Laboratory data

composition	unit cell (measured)
NbPSe (powder)	a = 3.46 Å, b = 12.33 Å, c = 4.82 Å
Ce8Sn3Al13 (P6/mmm, AlB2 type)	a = 4.45 Å, c = 4.28 Å
Zr0.2Ce0.8O2 (cubic, hydrothermally treated at 1400 C)	a = 5.36 Å
Rh2As (β, Co2P type (C23))	b = 3.92 Å
CeCr4Al8 (I4/mmm, ThMn12 type)	a = 8.98 Å, c = 5.17 Å
LuCoGe (TiNiSi type)	a = 6.72 Å, b = 4.14 Å, c = 7.23 Å
HoScO3 (orthorhombic)	a = 5.42 Å, b = 5.71 Å, c = 7.87 Å
Rb2Zr(S2O7)3(H2SO4)	a = 7.73 Å, b = 11.11 Å, c = 13.51 Å
TbB6 (polycrystal)	a = 4.1 Å
Fe2Gd2C (orthorhombic)	a = 3.68 Å, b = 3 Å, c = 14.5 Å
ZnTm2S4 (olivine type)	b = 7.73 Å
Cu3Ti2 (tetragonal)	a = 3.13 Å, c = 13.95 Å
MnNi0.6V1.4O4 (Fd-3m, spinel)	a = 8.48 Å
Ni50Mn35In15 (Fm-3m, L2_1 austenite)	a = 6 Å
Os (hex)	a = 2.74 Å
CaC2 (CaC2 II, triclinic)	a = 8.42 Å, b = 11.84 Å, c = 3.94 Å